Measured properties

[lab-measured] CsH3(SeO3)2 (phase I, O(3)-H(3), for O-H, 298 K): bond length = 1 Å
[lab-measured] RhP2 (P21/c, arsenopyrite type, short metal-metal bond, for Rh-Rh, 298 K): bond length = 2.68 Å
[lab-measured] LiCdBO3 (P-6, hexagonal, for B-O): bond length = 1.39 Å
[lab-measured] Cd (hcp, for Cd-Cd, 298 K): bond length = 3 Å
[lab-measured] LaMgAl11O19 (P63/mmc, magnetoplumbite, mean, trigonal bipyramidal 2b site, for Al-O): bond length = 1.93 Å
[lab-measured] Mg2SiO4 (Pnma, forsterite, Mg(1)-O(2), two bonds, for Mg-O): bond length = 2.07 Å
[lab-measured] CaFeSi2O6 (hedenbergite (clinopyroxene), mean of 4 bonds, T site, for Si-O): bond length = 1.635 Å
[lab-measured] MgInCu4 (F-43m, for Cu-Cu): bond length = 2.49 Å